Measured properties

Experiments find that MgSiO3 (orthorhombic perovskite) has an elastic constant C33 of 435 GPa. Experiment gives LiTaO3 (constant field, 298 K) an elastic constant C33 of 271 GPa. Experiments find that Ti (hexagonal, 873 K) has an elastic constant C33 of 159.3 GPa. Experiment gives SiC (P63mc, 6H, 300 K) an elastic constant C33 of 564 GPa. Experiment gives Be (P63/mmc, hcp α, 99.1% pure, 473 K) an elastic constant C33 of 335.3 GPa. Experiment gives Mg2SiO4 (β) an elastic constant C33 of 273 GPa. Experiments find that FeCl3C13.6 (stage 2 graphite intercalation compound, from HOPG) has an elastic constant C33 of 31 GPa. Experiments find that LiNbO3 (R3c, congruent composition) has an elastic constant C33 of 241.3 GPa. Experiments find that HgS (cinnabar) has an elastic constant C33 of 50.92 GPa. Experiments find that RbC8 (stage 1) has an elastic constant C33 of 48.4 GPa. Experiment gives Ca5(PO4)3F (fluorapatite, natural Durango crystal, adiabatic, 298 K) an elastic constant C33 of 185 GPa. Experiment gives Tl (hexagonal, 300 K) an elastic constant C33 of 52.8 GPa. Experiment gives SiO2 (quartz, trigonal, 298 K) an elastic constant C33 of 105.75 GPa. Experiment gives BaTiO3 (tetragonal) an elastic constant C33 of 147.9 GPa. Experiment gives Be3Al2Si6O18 (hexagonal, 298 K) an elastic constant C33 of 283.4 GPa. Experiments find that Be (P63/mmc, α (Mg type, hcp)) has an elastic constant C33 of 349 GPa. Experiment gives TiO2 (P42/mnm, rutile, 298 K) an elastic constant C33 of 480 GPa. Experiments find that Al0.91Sc0.09N (film, c-textured film) has an elastic constant C33 of 326 GPa. Experiments find that Cd has an elastic constant C33 of 51.3 GPa. Experiment gives Mg2GeO4 (olivine, 298 K) an elastic constant C33 of 217 GPa. Experiments find that LiNbO3 has an elastic constant C33 of 245 GPa. Experiment gives Mg1.82Fe0.18SiO4 (olivine, 298 K) an elastic constant C33 of 233.8 GPa. Experiment gives Sb (adiabatic, 298 K) an elastic constant C33 of 42.7 GPa. Experiment gives LiGaO2 an elastic constant C33 of 140 GPa. Experiment gives LiNbO3 (trigonal, 298 K) an elastic constant C33 of 245 GPa. Experiments find that H2O (ice, hexagonal, 270 K) has an elastic constant C33 of 14.7 GPa. Experiment gives K0.8Na0.2NbO3 (orthorhombic, [001]c-poled multidomain, constant field) an elastic constant C33 of 146 GPa. Experiment gives RbH2PO4 (I-42d, tetragonal, 293 K) an elastic constant C33 of 52.96 GPa. Experiments find that Ti (hcp) has an elastic constant C33 of 181 GPa. Experiments find that Sn (white, 288 K) has an elastic constant C33 of 95.52 GPa. Experiment gives Re (P63/mmc, hcp, adiabatic, 298 K) an elastic constant C33 of 682.82 GPa. Experiments find that Ru (hexagonal, 298 K) has an elastic constant C33 of 624 GPa.